Reported measurements

Experiments find that Cu (Fm-3m, fcc, from low-temperature specific heat, calorimetric) has a Debye temperature of 342 K.
Experiment gives Cd (P63/mmc, hcp) a Debye temperature of 210 K.
Experiment gives Ga (fit where Cv is about half the Dulong-Petit value, calorimetric) a Debye temperature of 240 K.
Experiment gives Zn (P63/mmc, hcp, approximate) a Debye temperature of 327 K.
Experiment gives NdRu4As12 (filled skutterudite, fit with additional Einstein term for Nd, calorimetric) a Debye temperature of 370 K.
Experiments find that Zr3Rh (amorphous, liquid quenched, calorimetric) has a Debye temperature of 191 K.
Experiments find that AlAs has a Debye temperature of 417 K.
Experiments find that NaCl (extrapolated to 0 K, elastic, 0 K) has a Debye temperature of 321.9 K.
Experiments find that KCl (from heat capacity at T via T^3 law, calorimetric, 3 K) has a Debye temperature of 227 K.
Experiment gives Sb (mostly from low-temperature calorimetry) a Debye temperature of 211 K.
Experiments find that Pb (approximate rounded value, literature scatter up to 20%) has a Debye temperature of 90 K.
Experiments find that BN (hexagonal, approximate, calorimetric) has a Debye temperature of 600 K.
Experiment gives Mo (calorimetric) a Debye temperature of 425 K.
Experiment gives K (moderate-temperature value) a Debye temperature of 100 K.
Experiment gives Ag (extrapolated to 0 K, elastic, 0 K) a Debye temperature of 226.4 K.
Experiment gives Ca (fit over the temperature range, calorimetric, 22 to 62 K) a Debye temperature of 226 K.